Experimental results

| compound | elastic constant C13 [GPa], experimental |
|---|---|
| KAlSi3O8 (microcline, 298 K) | 25.9 |
| SiO2 (β-quartz, 850 K) | 33 |
| Mg2SiO4 (forsterite, 1700 K) | 54.9 |
| In (I4/mmm, tetragonal, In type) | 41 |
| MoSi2 (I4/mmm, C11b, 0 K values, 0 K) | 87.5 |
| Cd (hexagonal, 298 K) | 37.5 |
| SiO2 (quartz) | 12.6 |
| Gd (P63/mmc, α, close-packed hexagonal, 300 K) | 20.73 |
| Mg (hexagonal, adiabatic, 298 K) | 21 |
| Pb0.988(Ti0.48Zr0.52)0.976Nb0.024O3 (ceramic, poled ceramic, constant field) | 75.2 |
| Ho (hexagonal, 298 K) | 21 |
| SiO2 (α-cristobalite, 298 K) | -4.4 |
| U (α, adiabatic, 298 K) | 21.8 |
| Sc | 29.4 |
| NH4H2AsO4 (tetragonal, 298 K) | 16.52 |
| ZnO (zincite) | 106.1 |